Laboratory data

Experiments find that Si (for Tl) has a diffusion prefactor D0 of 16 cm²/s.
Experiment gives Fe2O3 (polycrystal, α, oxygen pressure 0.16 atm, for O, 1173 to 1523 K) a diffusion prefactor D0 of 2 cm²/s.
Experiments find that Ag2S (interdiffusion, about 5 mol% concentration difference, for Cu, 493 to 991 K) has a diffusion prefactor D0 of 0.00012 cm²/s.
Experiment gives Co (polycrystal, paramagnetic range, for S, 1423 to 1523 K) a diffusion prefactor D0 of 1.3 cm²/s.
Experiments find that ZnS (S pressure 0.5 atm, for S, 1013 to 1373 K) has a diffusion prefactor D0 of 8e-05 cm²/s.
Experiment gives Mo (polycrystal, for Fe, 1200 to 1478 K) a diffusion prefactor D0 of 0.0037 cm²/s.
Experiment gives Pd (dilute alpha-phase Pd-D, mean of five measurements, for D) a diffusion prefactor D0 of 0.00259 cm²/s.
Experiments find that Ti (Im-3m, β, for N, 1173 to 1773 K) has a diffusion prefactor D0 of 0.035 cm²/s.
Experiment gives Ge (low dopant concentration, for Sb) a diffusion prefactor D0 of 3.2 cm²/s.
Experiment gives Cu0.802Sn0.198 (polycrystal, γ, for Cu, 873 to 998 K) a diffusion prefactor D0 of 0.0036 cm²/s.
Experiment gives Cu (polycrystal, for Sn, 1018 to 1355 K) a diffusion prefactor D0 of 0.67 cm²/s.
Experiment gives Al2O3 (R-3c, α, for O, 1750 to 1950 K) a diffusion prefactor D0 of 277 cm²/s.
Experiments find that AgI (γ, for Ag, 293 to 420 K) has a diffusion prefactor D0 of 0.0005 cm²/s.
Experiment gives Ca (bcc, for Ca, 773 to 1073 K) a diffusion prefactor D0 of 8.3 cm²/s.
Experiments find that InAs (F-43m, zincblende, for Sn) has a diffusion prefactor D0 of 1.49e-06 cm²/s.
Experiment gives InSb (bulk section of profile, for Au, 413 to 783 K) a diffusion prefactor D0 of 0.0007 cm²/s.
Experiments find that Cu (for Cu, 923 to 1333 K) has a diffusion prefactor D0 of 0.47 cm²/s.
Experiment gives Ti (β, solid solution, for C, 1273 to 1973 K) a diffusion prefactor D0 of 0.00318 cm²/s.
Experiment gives TaSi2 (for P, 933 to 1183 K) a diffusion prefactor D0 of 6.44e-10 cm²/s.
Experiment gives ZnS (P63mc, wurtzite, for Zn, 1213 to 1303 K) a diffusion prefactor D0 of 15000 cm²/s.
Experiment gives Ni0.507Al0.493 (Pm-3m, B2, for Co, 1423 to 1623 K) a diffusion prefactor D0 of 57.7 cm²/s.
Experiment gives Na (for Na) a diffusion prefactor D0 of 0.2 cm²/s.
Experiments find that Pb (for Au, 463 to 573 K) has a diffusion prefactor D0 of 0.0041 cm²/s.
Experiments find that Si (intrinsic, substitutional dopant, for Sb) has a diffusion prefactor D0 of 12.9 cm²/s.